Laboratory data

In the laboratory, Co (298 K) shows a Debye temperature of 386 K.
In the laboratory, Ag (from elastic data at absolute zero, elastic, 0 K) shows a Debye temperature of 235 K.
According to lab measurements, CrCl3 (Debye fit near T = 0.3 theta, calorimetric) has a Debye temperature of 100 K.
In the laboratory, NaCl (Fm-3m, NaCl type, diffraction, 298 K) shows a Debye temperature of 278 K.
According to lab measurements, Zr0.897Y0.206O2.103 (Fm-3m, fluorite, Hill average of single-crystal elastic constants, elastic, 298 K) has a Debye temperature of 631.6 K.
In the laboratory, CsI (elastic) shows a Debye temperature of 115 K.
In the laboratory, ZnS shows a Debye temperature of 310 K.
According to lab measurements, Sn24P19.3Br8 (inverse clathrate, from framework 16i position only, diffraction) has a Debye temperature of 260 K.
According to lab measurements, ZnS (near 0 K, from T^3 law, calorimetric) has a Debye temperature of 315 K.
In the laboratory, Ca (from specific heat between 1/3 and 2/3 of theta, calorimetric) shows a Debye temperature of 220 K.
According to lab measurements, Si (Fd-3m, diamond, low-temperature value, electronic part subtracted, calorimetric) has a Debye temperature of 647 K.
In the laboratory, Pb (from specific heat between half and 1.5 times theta, calorimetric) shows a Debye temperature of 88 K.
According to lab measurements, Re (0 K) has a Debye temperature of 429 K.
In the laboratory, Dy (P63/mmc, hcp, elastic) shows a Debye temperature of 177 K.
In the laboratory, K (Debye fit to heat capacity at T near Debye temperature, calorimetric) shows a Debye temperature of 99 K.
According to lab measurements, Co (P63/mmc, hcp, low-temperature limit, calorimetric) has a Debye temperature of 460 K.
In the laboratory, Zr70Pd30 (amorphous, metallic glass, calorimetric) shows a Debye temperature of 180 K.
According to lab measurements, BaIrO3 (3C, calorimetric) has a Debye temperature of 335 K.
In the laboratory, Nb3Ge shows a Debye temperature of 302 K.
According to lab measurements, Ni (Debye fit to heat capacity where Cv is about half the Dulong-Petit value, calorimetric) has a Debye temperature of 375 K.
In the laboratory, Sb (rhombohedral) shows a Debye temperature of 204 K.
In the laboratory, NbC0.77 (Fm-3m, B1 (NaCl type), calorimetric) shows a Debye temperature of 500 K.
In the laboratory, Cu (calorimetric) shows a Debye temperature of 344 K.
According to lab measurements, K (Im-3m, bcc) has a Debye temperature of 91 K.
In the laboratory, Ni (fit where heat capacity is half the Dulong-Petit value, calorimetric) shows a Debye temperature of 375 K.
In the laboratory, C (Fd-3m, diamond, Debye fit to specific heat over the temperature range, calorimetric, 30 to 1169 K) shows a Debye temperature of 1860 K.
In the laboratory, Fe (low-temperature limit, elastic) shows a Debye temperature of 477 K.
According to lab measurements, FeS2 (Pa-3, pyrite, calorimetric, 22 to 57 K) has a Debye temperature of 645 K.
According to lab measurements, ZnGeAs2 (I-42d, chalcopyrite) has a Debye temperature of 263 K.
In the laboratory, ZnSe (300 K) shows a Debye temperature of 340 K.
According to lab measurements, Mg (hexagonal) has a Debye temperature of 357 K.
In the laboratory, Au (Grüneisen-Bloch, from a third of the characteristic temperature up to it, resistivity) shows a Debye temperature of 200 K.